Measured properties

[lab-measured] FeS2 (from Debye-type fit to thermal expansion): Debye temperature = 645 K
[lab-measured] Cu (calculated from measured sound velocities, elastic): Debye temperature = 345 K